[experimental] NbN0.9: superconducting temperature = 16 K
[experimental] YBa2Cu3O6.5 (powder): superconducting temperature = 46 K
[experimental] Ba0.6K0.4BiO3 (Pm-3m, maximum value): superconducting temperature = 31 K
[experimental] YBa2Cu3O7 (film, zero resistance, sputtered c-axis film on MgO, optimum deposition temperature): superconducting temperature = 91 K
[experimental] PbMo5.1S6: superconducting temperature = 14 K
[experimental] Mg0.70Zn0.10Ga0.20 (amorphous): superconducting temperature = 0.31 K
[experimental] GdBa2Cu3O7.08 (orthorhombic, resistive midpoint, as grown in O2): superconducting temperature = 94 K
[experimental] Ru0.1Ti0.9: superconducting temperature = 3.5 K
[experimental] MoN (Fm-3m, film, B1 (NaCl type), epitaxial, stoichiometric, reactive dc sputtered, approximate): superconducting temperature = 11 K
[experimental] Tl2CaBa2Cu2O8 (ceramic, 2122): superconducting temperature = 105 K
[experimental] CW2 (L3'): superconducting temperature = 2.7 K
[experimental] Ti15Zr15Nb35Ta35 (bcc, onset of resistive transition, zero field): superconducting temperature = 8 K
[experimental] Li3Ca2C6: superconducting temperature = 11 K
[experimental] Tl2Ba2CuO6 (Tl-2201, annealed in Ar at 400 C): superconducting temperature = 75 K
[experimental] Nb3Au (Pm-3n, A-15): superconducting temperature = 11 K
[experimental] NdFeAsO0.89F0.11: superconducting temperature = 48 K
[experimental] PRhTa (Co2Si type): superconducting temperature = 4.4 K
[experimental] UPt3 (hexagonal, upper of two transitions, zero field): superconducting temperature = 0.49 K
[experimental] YBa2Cu3O7 (approximate maximum, oxygen-deficient O7-x): superconducting temperature = 93 K
[experimental] NbN (typical bolometer strip, approximate): superconducting temperature = 14 K
[experimental] B4HoRh4 (B4LuRh4 type): superconducting temperature = 1.4 K
[experimental] LaOs2: superconducting temperature = 6.5 K
[experimental] Y(Pd0.8Pt0.2)2B2C (polycrystal, onset, nominal composition, as arc-melted multiphase sample): superconducting temperature = 14 K
[experimental] Nb3Tl (Pm-3n, A15, highest reported, composition may deviate from 3:1): superconducting temperature = 9 K
[experimental] Zr2Rh: superconducting temperature = 11 K
[experimental] Y0.9Ca0.1Ba2Cu4O8 (maximum with Ca substitution): superconducting temperature = 91 K
[experimental] Nd1.855Ce0.145CuO3.97 (ceramic, zero resistance): superconducting temperature = 18 K
[experimental] Nb67Hf11Ti11Zr11 (Im-3m, film, bcc, 600 nm thick): superconducting temperature = 6.6 K
[experimental] YBa2Cu3O6.9 (oxygen content approximate): superconducting temperature = 92 K
[experimental] Bi2Sr2CaCu2O8 (2212, oxygen content 8.15 to 8.20 possible): superconducting temperature = 85 K
[experimental] YBa1.7Sr0.3Cu3O7 (ceramic, orthorhombic distorted perovskite, onset; oxygen content 7-y, y not determined; sintered in O2): superconducting temperature = 91 K
[experimental] Th7Fe3: superconducting temperature = 1.9 K